Experimental results

When Cu0.508Au0.492 (alloy, composition converted from wt%, 100 K) is measured, the resistivity is 13 μΩ cm.

When Mo (2773 K) is measured, the resistivity is 77 μΩ cm.

Researchers measured Ag0.935Mg0.065 (1.55 wt% Mg, 298 K) and found that its resistivity is 4.7 μΩ cm.

Researchers measured Ga (ideal, residual resistivity subtracted, 273 K) and found that its resistivity is 14 μΩ cm.

Researchers measured Y (α, along c, 298 K) and found that its resistivity is 36 μΩ cm.

Researchers measured C (graphite, conductivity, synthetic HOPG, along a, 298 K) and found that its resistivity is 44 μΩ cm.

Researchers measured Mo2C (hexagonal) and found that its resistivity is 97 μΩ cm.

When Sn (white, tetragonal, 273 K) is measured, the resistivity is 11 μΩ cm.

When Zn (listed as dc conductivity, 298 K) is measured, the resistivity is 6 μΩ cm.

When Ni (film, electrodeposited from sulfate solution, 293 K) is measured, the resistivity is 8.4 μΩ cm.

Researchers measured YBa2Cu3O7 (optimally doped, along c, 300 K) and found that its resistivity is 4800 μΩ cm.

When Ru (293 K) is measured, the resistivity is 7.7 μΩ cm.

Researchers measured Bi (in the basal plane, 300 K) and found that its resistivity is 112 μΩ cm.

When Sm (R-3m, α, 298 K) is measured, the resistivity is 88 μΩ cm.

Researchers measured HfB2 (hexagonal, 298 K) and found that its resistivity is 8.8 μΩ cm.

Researchers measured Cu (soft conductor grade, 293 K) and found that its resistivity is 1.8 μΩ cm.